Reported measurements

[experimental] C (graphite, pyrolytic, along c, 500 K): thermal conductivity = 5.4 W/(m K)
[experimental] Mo (Im-3m, bcc, 300 K): thermal conductivity = 138 W/(m K)
[experimental] BeO (corrected to zero porosity, 373 K): thermal conductivity = 220 W/(m K)
[experimental] GaAs (298 K): thermal conductivity = 39.7 W/(m K)
[experimental] Pb: thermal conductivity = 34.2 W/(m K)
[experimental] Al (76 K): thermal conductivity = 420 W/(m K)
[experimental] Al (600 K): thermal conductivity = 231 W/(m K)
[experimental] Pt (smoothed fit to data, 200 K): thermal conductivity = 71.129 W/(m K)
[experimental] La0.7Sr0.3CrO3 (298 K): thermal conductivity = 2.12 W/(m K)
[experimental] BiCuSeO (polycrystal, lattice part, undoped, 298 K): thermal conductivity = 0.6 W/(m K)
[experimental] Mg2SiO4 (forsterite, 673 K): thermal conductivity = 2.47 W/(m K)
[experimental] U (Cmcm, α, 600 K): thermal conductivity = 31.7 W/(m K)
[experimental] MoSi2 (ceramic, 923 K): thermal conductivity = 23.8 W/(m K)
[experimental] Y2Si2O7 (ceramic, β, sintered at 1400 C, 1473 K): thermal conductivity = 1.84 W/(m K)
[experimental] ThO2 (ceramic, 3-7% porosity, 1273 K): thermal conductivity = 2.9 W/(m K)
[experimental] Bi (along c, 298 K): thermal conductivity = 5.28 W/(m K)
[experimental] V (273 to 373 K): thermal conductivity = 30.962 W/(m K)
[experimental] MgO (typical value, 273.2 K): thermal conductivity = 53 W/(m K)
[experimental] Si (77 K): thermal conductivity = 1400 W/(m K)
[experimental] KMg3(Si3Al)O10(OH)2 (phlogopite, perpendicular to cleavage plane, along c): thermal conductivity = 0.67 W/(m K)
[experimental] Na (Im-3m, bcc, 293 K): thermal conductivity = 134 W/(m K)
[experimental] Ti (99.8-99.9% pure): thermal conductivity = 18 W/(m K)
[experimental] Zn (373 K): thermal conductivity = 112 W/(m K)
[experimental] Ti0.333Zr0.333Hf0.333P2O7 (metal pyrophosphate structure, 300 K): thermal conductivity = 0.78 W/(m K)